SiO2 (amorphous, fused silica) | experimental | longitudinal speed of sound 5.96 km/s
Al2SiO4F2 (topaz, along [001]) | experimental | longitudinal speed of sound 9.15 km/s